formula	unit cell (measured)
K2Ca5(SO4)6(H2O) (goergeyite)	c = 18.2 Å